GeRh is a metal (Eg = 0 eV).

The band gap in Pb2Ge(SeO3)4 amounts to 4.1 eV.

With a band gap of around 3.26 eV, RbGaGeS4 is a wide-gap material.

Ge2Sb2Te5 is characterized by a band gap of around 0.5 eV.